Reported measurements

formula	unit cell (measured)
Nd2(SO4)3(H2O)5 (monoclinic C2/c)	a = 15.75 Å, b = 9.61 Å, c = 10.24 Å
Ca2Nd3(SiO4)2(PO4)O (apatite)	a = 9.51 Å, c = 6.97 Å